Reported measurements

## KAlSi3O8 (at 589 nm, adularia, natural, Or90.5Ab8.3An1.2, least principal value)
Experimental results
refractive index: 1.5192

## GeTe (amorphous, electronic part, low-frequency (long-wavelength) limit)
Experimental results
refractive index: 3.3

## ZnO (film, at 488 nm, polycrystalline, c-axis normal to film)
Experimental results
refractive index: 2.0428

## KAl2Si3BO10(OH)2 (at 589 nm, boromuscovite, 2M1 and 1M polytype mixture, least principal value)
Experimental results
refractive index: 1.557

## CdTe (at 3400 nm, 293 K)
Experimental results
refractive index: 2.6902

## BaAl3(PO4)2(OH)5(H2O) (R-3m, at 589 nm, gorceixite, single mean index, uniaxial positive)
Experimental results
refractive index: 1.625

## MgO (at 633 nm)
Experimental results
refractive index: 1.735

## AgCl (at 431 nm)
Experimental results
refractive index: 2.135

## SiO2 (amorphous, at 630 nm, fused quartz)
Experimental results
refractive index: 1.46

## Mg3B7O13Cl (at 589 nm, boracite, greatest principal value)
Experimental results
refractive index: 1.673

## SiO2 (amorphous, at 1470 nm, 299 K)
Experimental results
refractive index: 1.4452

## KAlSi2O6 (at 589 nm, leucite)
Experimental results
refractive index: 1.5